Experimental results

- Li2B4O7 (tetragonal): melting point (experimental) 917 °C
- CaSiO3 (α (pseudowollastonite)): melting point (experimental) 1540 °C